Laboratory data

CaO (ceramic, not stated whether mean up to T, 1273 K) was studied experimentally, and its linear thermal expansion coefficient equals 13 10⁻⁶/K.